Laboratory data

compound, source, monoclinic angle β [°]
Mn3Ga4(H2O)6(PO4)6 (monoclinic), measured, 108.25
SrNb2O6, measured, 90.36
MoNb15O40F (monoclinic), measured, 114
"LiAlSi4O10 (petalite, Pc setting)", measured, 112.4